Values from experiment

Experiments find that SrCO3 (strontianite (aragonite type)) has a unit cell of b = 8.402 Å.
Experiment gives UAl0.6Ni4.4 (F-43m, UNi5 type (AuBe5 type), cubic) a unit cell of a = 6.797 Å.